Laboratory data

In the laboratory, PbTiO3 (tetragonal, to cubic, alcohol pressure medium) shows a transition pressure of 12 GPa. In the laboratory, AlAs (F-43m, zincblende, onset on pressure increase, to NiAs structure) shows a transition pressure of 12 GPa. According to lab measurements, Nb (kink in shock Hugoniot, second-order electronic transition, not structural, shock-heated) has a transition pressure of 80 GPa. In the laboratory, Fe (α, to ε, onset under shock loading, 338 K) shows a transition pressure of 13 GPa.